Laboratory data

Q: What unit cell has been measured for Ca(Fe0.5Nb0.5)O3 (perovskite, monoclinic)?
A: a = 3.89 Å, b = 3.88 Å, c = 3.89 Å.

Q: What unit cell has been measured for Ce2SiO4Te (orthorhombic, 153 K)?
A: a = 6.36 Å, b = 7.28 Å, c = 11.27 Å.

Q: What unit cell has been measured for Au2Cd (α2, ~A3)?
A: a = 2.91 Å, c = 4.79 Å.

Task: give the experimental result for NaHSi2O5(H2O)3 (kanemite, orthorhombic, natural).
Answer: unit cell a = 7.28 Å, b = 20.51 Å, c = 4.96 Å

Q: What unit cell has been measured for ThSb (Fm-3m, rock-salt)?
A: a = 6.32 Å.

Q: What unit cell has been measured for (BaTiO3)0.9(LaNbO4)0.1 (ceramic, tetragonal perovskite, 298 K)?
A: a = 3.98 Å, c = 4.02 Å.

Task: give the experimental result for Mg0.9Al0.2Si0.9O3 (perovskite).
Answer: unit cell a = 4.77 Å

Task: give the experimental result for Cu0.5Fe1.5SnS4.
Answer: unit cell a = 10.33 Å

Q: What unit cell has been measured for HgMg (Pm-3m, B2 (CsCl type))?
A: a = 3.44 Å.

Q: What unit cell has been measured for ZrO2 (monoclinic)?
A: a = 5.15 Å.

Task: give the experimental result for Al7Cu2Mo (orthorhombic).
Answer: unit cell a = 5.05 Å, b = 8.41 Å, c = 19.68 Å

Task: give the experimental result for CaSiO3 (pseudowollastonite).
Answer: unit cell a = 6.9 Å, b = 11.78 Å, c = 19.65 Å